Experimental results

## Ge (for As)
Lab-measured results
diffusion prefactor D0: 2.1 cm²/s

## Fe (polycrystal, α, paramagnetic, for Fe, 1052 to 1148 K)
Lab-measured results
diffusion prefactor D0: 2.8 cm²/s

## Co (polycrystal, ferromagnetic, for Co, 1045 to 1321 K)
Lab-measured results
diffusion prefactor D0: 0.5 cm²/s

## Au (for Pd, 973 to 1273 K)
Lab-measured results
diffusion prefactor D0: 0.076 cm²/s

## Ag (for Ag, 823 to 1173 K)
Lab-measured results
diffusion prefactor D0: 0.4 cm²/s

## Al (chemical diffusion, dilute, for Li, 690 to 870 K)
Lab-measured results
diffusion prefactor D0: 4.5 cm²/s

## Ca0.15Zr0.85O1.85 (for O, 973 to 1373 K)
Lab-measured results
diffusion prefactor D0: 0.01 cm²/s

## Fe (γ, for H, 1184 to 1667 K)
Lab-measured results
diffusion prefactor D0: 0.01 cm²/s

## Fe (α, dilute, below 1800 K, for Co)
Lab-measured results
diffusion prefactor D0: 0.4 cm²/s

## Li2SO4 (face-centred cubic, for Rb, 863 to 1093 K)
Lab-measured results
diffusion prefactor D0: 2.7e-05 cm²/s

## Zr (β, for Zn, 1273 to 1453 K)
Lab-measured results
diffusion prefactor D0: 0.082 cm²/s

## Si (neutral-vacancy component of diffusivity, for Sb)
Lab-measured results
diffusion prefactor D0: 0.21 cm²/s

## Pd0.8Ag0.2 (for H)
Lab-measured results
diffusion prefactor D0: 0.0023 cm²/s

## Zr (β, chemical diffusion, for C, 1173 to 1533 K)
Lab-measured results
diffusion prefactor D0: 0.0048 cm²/s

## Al (for Al, 358 to 482 K)
Lab-measured results
diffusion prefactor D0: 0.18 cm²/s

## TiO2 (P42/mnm, rutile, for O, along c)
Lab-measured results
diffusion prefactor D0: 0.017 cm²/s

## MgO (for O, 1363 to 1693 K)
Lab-measured results
diffusion prefactor D0: 4.5e-07 cm²/s

## W (Im-3m, bcc, bulk self-diffusion, for W)
Lab-measured results
diffusion prefactor D0: 5 cm²/s

## Si (fast component, for Pm)
Lab-measured results
diffusion prefactor D0: 4.2e-12 cm²/s

## Ni3Sn2 (P63/mmc, B8_2, for Sn, in the basal plane)
Lab-measured results
diffusion prefactor D0: 9.9 cm²/s

## Ag (for Ag, 733 to 1173 K)
Lab-measured results
diffusion prefactor D0: 0.9 cm²/s

## Fe (Im-3m, α (bcc), for Ni)
Lab-measured results
diffusion prefactor D0: 9.9 cm²/s

## Zr (α, for Cu, along c, 888 to 1132 K)
Lab-measured results
diffusion prefactor D0: 0.4 cm²/s

## U (for Au, 1058 to 1280 K)
Lab-measured results
diffusion prefactor D0: 0.0049 cm²/s

## Ni (Fm-3m, fcc, for Mo, 1423 to 1673 K)
Lab-measured results
diffusion prefactor D0: 3 cm²/s

## GaAs (atomic Si diffusion, for Si)
Lab-measured results
diffusion prefactor D0: 0.0004 cm²/s

## Al2O3 (for O, 1773 to 2053 K)
Lab-measured results
diffusion prefactor D0: 1900 cm²/s

## Si (intrinsic doping, inert ambient, for B, 1113 to 1523 K)
Lab-measured results
diffusion prefactor D0: 24 cm²/s

## Ni (for S, 1073 to 1273 K)
Lab-measured results
diffusion prefactor D0: 0.2 cm²/s

## Fe (for V)
Lab-measured results
diffusion prefactor D0: 3.9 cm²/s

## U (Im-3m, polycrystal, γ, for Cr, 1070 to 1310 K)
Lab-measured results
diffusion prefactor D0: 0.0054 cm²/s

## Au (for Pt, 800 to 1050 K)
Lab-measured results
diffusion prefactor D0: 7.6 cm²/s